By experiment, one obtains for TiBr2 (trigonal, 298 K) a formation enthalpy of -405.4 kJ/mol.
Measurements on BiI3 (298 K) yield a formation enthalpy of -151 kJ/mol.
By experiment, one obtains for B2O3 (298 K) a formation enthalpy of -1263 kJ/mol.
By experiment, one obtains for Mg3Si4O10(OH)2 (talc, 298.15 K) a formation enthalpy of -5915.9 kJ/mol.
Measurements on MgH2 (P42/mnm, rutile type, 298 K) yield a formation enthalpy of -74.5 kJ/mol.
By experiment, one obtains for PbSO4 (Pnma, anglesite, 298.15 K) a formation enthalpy of -923.1 kJ/mol.
Measurements on Na4XeO6 (298 K) yield a formation enthalpy of -836.3 kJ/mol.
Measurements on ScCl3 (rhombohedral, 298 K) yield a formation enthalpy of -918.8 kJ/mol.